formula	transverse speed of sound (experimental) [m/s]
K (Im-3m, bcc)	1230
SiO2 (quartz, T1 branch, hypersonic, 16.4 GHz, in the basal plane)	4720